Experimental results

[measured] TiB2: bulk modulus = 224 GPa
[measured] MgO (Fm-3m, rock salt, from stiffness constants): bulk modulus = 153.3 GPa
[measured] TlBr (Pm-3m, CsCl type, isothermal, converted from adiabatic value, 300 K): bulk modulus = 21.3 GPa
[measured] AlN: bulk modulus = 228 GPa
[measured] YBa2Cu4O8 (Birch equation fit to low-pressure data, with B'=39): bulk modulus = 106 GPa
[measured] Al (isothermal, commercial-purity Al 1060, 313 K): bulk modulus = 73.32 GPa
[measured] Ir: bulk modulus = 360 GPa
[measured] Ag (from single-crystal elastic constants, 294 K): bulk modulus = 101.9 GPa
[measured] KI (298 K): bulk modulus = 12 GPa
[measured] GaN (Fm-3m, NaCl type, high-pressure phase, equation-of-state fit): bulk modulus = 208 GPa
[measured] Pd (Fm-3m, fcc, annealed, 298 K): bulk modulus = 191 GPa
[measured] Mg2SiO4 (polycrystal, wadsleyite, adiabatic, 298 K): bulk modulus = 174 GPa
[measured] Pb (cubic, 240 K): bulk modulus = 45.6 GPa
[measured] LuFe2O4 (powder, M2 monoclinic high-pressure form, high-pressure phase, recoverable at ambient pressure; equation-of-state fit, 50 K): bulk modulus = 157 GPa
[measured] LiNbO3 (trigonal, Hill average of single-crystal constants, adiabatic, 298 K): bulk modulus = 117.38 GPa
[measured] Ru: bulk modulus = 327.1 GPa